{"formula": "La (hexagonal)", "source": "lab-measured", "Young's modulus [GPa]": 38}
{"formula": "Ba8Al15Si31 (sample B, density 3.296 g/cm3, 298 K)", "source": "lab-measured", "Young's modulus [GPa]": 105.4}
{"formula": "Cd (hcp)", "source": "lab-measured", "Young's modulus [GPa]": 56}
{"formula": "CaF2 (polycrystal)", "source": "lab-measured", "Young's modulus [GPa]": 111}
{"formula": "Al2O3 (R-3c, sapphire, c-axis orientation of 75 degrees)", "source": "lab-measured", "Young's modulus [GPa]": 386}
{"formula": "Ni3Sn4", "source": "lab-measured", "Young's modulus [GPa]": 136}
{"formula": "SiC (hexagonal, whisker)", "source": "lab-measured", "Young's modulus [GPa]": 400}
{"formula": "Ni", "source": "lab-measured", "Young's modulus [GPa]": 214.6}